{"formula": "Ga2O3", "source": "lab-measured", "band gap [eV]": 4.4}
{"formula": "GaAs (film, direct, epitaxial single crystal on (100) GaAs, n = 1e17 to 1e18 cm-3, electroreflectance, 300 K)", "source": "lab-measured", "band gap [eV]": 1.42}
{"formula": "Cs2AgBiBr6 (cubic)", "source": "lab-measured", "band gap [eV]": 1.95}
{"formula": "SnS (orthorhombic distorted rocksalt)", "source": "lab-measured", "band gap [eV]": 1.1}
{"formula": "BaTiO3 (approximate, n-type as-grown crystals)", "source": "lab-measured", "band gap [eV]": 3.0}
{"formula": "Bi0.8In0.2TaO4 (solid-state-reacted photocatalyst, approximate)", "source": "lab-measured", "band gap [eV]": 2.74}
{"formula": "In2S3 (film, thin buffer layer)", "source": "lab-measured", "band gap [eV]": 2.7}
{"formula": "In2O3 (bcc, indirect, 300 K)", "source": "lab-measured", "band gap [eV]": 2.62}
{"formula": "PbSe (Fm-3m, rock-salt, direct, 300 K)", "source": "lab-measured", "band gap [eV]": 0.29}
{"formula": "Bi2O3 (α, indirect)", "source": "lab-measured", "band gap [eV]": 2.85}
{"formula": "GaP (F-43m, zincblende, indirect, cryogenic temperature)", "source": "lab-measured", "band gap [eV]": 2.35}
{"formula": "InP (direct)", "source": "lab-measured", "band gap [eV]": 1.41}